Experimental results

When ZnO (highest value obtained, drift, 300 K) is measured, the electron mobility is 200 cm²/(V s).

Researchers measured ZnO (film, 8.7e+19 carriers per cm³, n-type, Li-implanted at 40 keV, unannealed, Hall, 298 K) and found that its electron mobility is 2.14 cm²/(V s).

Researchers measured ZnO (film, 5.1e+19 carriers per cm³, Ga-doped, n-type, N-implanted 2e16 cm-2, annealed in O2 at 550 C, Hall) and found that its electron mobility is 21 cm²/(V s).

When InSb (F-43m, sphalerite) is measured, the electron mobility is 100000 cm²/(V s).

Researchers measured ZnO (film, 1.3e+20 carriers per cm³, In-doped, 1 at%, on i-ZnO layer) and found that its electron mobility is 8.3 cm²/(V s).

When (In0.36Ga0.64)2O3 (film, 2.5e+19 carriers per cm³, n-type, sputtered film, vacuum heat-treated, Hall) is measured, the electron mobility is 9.1 cm²/(V s).

Researchers measured GaAs (intrinsic, drift, 300 K) and found that its electron mobility is 8600 cm²/(V s).

When ZnO (film, 8.8e+20 carriers per cm³, heavily Si-doped, 8.0%, Hall) is measured, the electron mobility is 14.8 cm²/(V s).